Experimental results

| composition | refractive index, measured |
|---|---|
| NaNO2 (at 589 nm, middle principal value) | 1.425 |
| UO4(H2O)4 (at 589 nm, studtite, greatest principal value) | 1.68 |
| CaC2 (at 589 nm, middle principal value) | 1.75 |
| LiAlSiO4 (at 589 nm, hexagonal, a = 5.27 Å cell, along c) | 1.5195 |
| KBr (at 3000 nm) | 1.5365 |
| ZrO2 (at 589 nm, baddeleyite, natural mineral, 95.2 wt% ZrO2, least principal value) | 2.136 |
| Mg4.57Mn2.29Zn1.14(SO4)(OH)14(H2O)4 (at 589 nm, mooreite, greatest principal value) | 1.547 |
| TeO2 (at 632.8 nm, paratellurite, along c, 298 K) | 2.4112 |